composition & method & melting point [°C] \\
\hline
Zn2TiO4 & experiment & 1549 \\